Experimental results

Experiments find that Cs(VO)(H2O)Ga(PO4)2 has a monoclinic angle β of 105 °.
Experiments find that SN (monoclinic, (SN)x polymer, residual monoclinic part after grinding) has a monoclinic angle β of 109 °.
Experiments find that PdPb (monoclinic, composition possibly slightly richer in Pb than 50 at.%) has a monoclinic angle β of 71 °.
Experiments find that V2O5(H2O)3 (navajoite) has a monoclinic angle β of 98 °.